Experimental results

Au (extrapolated to 0 K, 0 K) by measurement -> elastic constant C12 169.7 GPa
Ni (Fm-3m, fcc) by measurement -> elastic constant C12 140 GPa
HgTe (cubic, 290 K) by measurement -> elastic constant C12 38.1 GPa
Ni3Fe (298 K) by measurement -> elastic constant C12 148 GPa
Ge by measurement -> elastic constant C12 51 GPa
Cu2O by measurement -> elastic constant C12 100.3 GPa
Cu (298 K) by measurement -> elastic constant C12 122.4 GPa
Ag3AsS3 (trigonal, 298 K) by measurement -> elastic constant C12 31.8 GPa